With a bandgap of 3.8 eV, La2Ti2O7 is a wide-gap material. Sm2Ti2O7 is a wide-gap material. Its bandgap is 3.5 eV.